CuInTe₂
Band-gap energy: 0.95 eV

CuNbO₃ (monoclinic)
Band-gap energy: 2.0 eV